Values from experiment

According to lab measurements, Al2O3 (R-3c, α, along c) has an electronic permittivity of 3.1.
In the laboratory, MgSe (Fm-3m, rock-salt) shows an electronic permittivity of 6.
According to lab measurements, NaI (low temperature) has an electronic permittivity of 3.1.
According to lab measurements, PbTe (Fm-3m, NaCl type, 77 K) has an electronic permittivity of 37.
In the laboratory, LiBr shows an electronic permittivity of 3.2.
According to lab measurements, InAs (298 K) has an electronic permittivity of 12.
According to lab measurements, MgAl2O4 (from n squared) has an electronic permittivity of 3.
In the laboratory, InP (ZnS structure) shows an electronic permittivity of 9.6.
According to lab measurements, As2S3 (at 0.1 eV, along a) has an electronic permittivity of 9.6.
In the laboratory, SrF2 shows an electronic permittivity of 2.1.
In the laboratory, GaAs (cubic) shows an electronic permittivity of 11.
In the laboratory, LiBr (Fm-3m, NaCl type) shows an electronic permittivity of 3.2.
In the laboratory, Bi2Se3 (R-3m, trigonal, in the basal plane) shows an electronic permittivity of 29.
In the laboratory, TlBr shows an electronic permittivity of 5.3.
In the laboratory, ZnSe (zincblende) shows an electronic permittivity of 5.9.
According to lab measurements, CdTe (polished on pitch, 80 K) has an electronic permittivity of 7.2.